Laboratory data

formula, source, band gap [eV]
"BaTiO3 (undoped, approximate, 298 K)", lab-measured, 3.2
"WO3 (monoclinic I (γ), quasi-cubic-like crystals, nearly equal {002}, {200}, {020} facets)", lab-measured, 2.71
"InP (F-43m, zincblende, direct)", lab-measured, 1.33
NiO, lab-measured, 3.6
"Al2Se3 (P63mc, wurtzite, 298 K)", lab-measured, 3.1
"CdSe (hexagonal, direct, A valence band)", lab-measured, 1.75
ZnIn2S4, lab-measured, 2.3
"PbTe (Fm-3m, NaCl type, gap at L)", lab-measured, 0.29
"CsGaSnS4 (α, orthorhombic)", lab-measured, 3.07
TeO2, lab-measured, 4.0
"LiLuF4 (I41/a, scheelite)", lab-measured, 11.0
GaSb (298 K), lab-measured, 0.67
"ZnTe (F-43m, zincblende, direct, 77 K)", lab-measured, 2.38
InAs (300 K), lab-measured, 0.32
"InP (direct, at the zone centre)", lab-measured, 1.42
"BN (P63/mmc, hexagonal)", lab-measured, 5.6
Zn3P2, lab-measured, 1.4
"CaB6 (at X point, approximate, ARPES)", lab-measured, 1.0
Rh2O3 (Rh2O3(III)), lab-measured, 1.2
"LaCuOTe (P4/nmm, bulk, 298 K)", lab-measured, 2.31
TiO2, lab-measured, 3.3
"HfO2 (film, stoichiometric film)", lab-measured, 5.7
Pb3O4 (red lead), lab-measured, 2.14
"SiC (P63mc, 8H, indirect, exciton gap)", lab-measured, 2.86